[measured] CaWO4 (I41/a, scheelite): density = 6.116 g/cm³
[measured] TlClO4 (orthorhombic): density = 4.89 g/cm³
[measured] Si3N4 (ceramic, pressureless sintered): density = 3.26 g/cm³
[measured] Ca3Fe2(Fe1.5V1.5)O12 (Ia-3d, ceramic, garnet): density = 4.005 g/cm³
[measured] Na12Al12Si12O48(H2O)27 (zeolite A, hydrated): density = 1.99 g/cm³
[measured] MnAl2(PO4)2(OH)2(H2O)6 (kayrobertsonite, triclinic, 298 K): density = 2.29 g/cm³
[measured] CdAs2 (tetragonal): density = 5.8 g/cm³
[measured] Na2CrO4(H2O)4 (P21/c, monoclinic): density = 1.9 g/cm³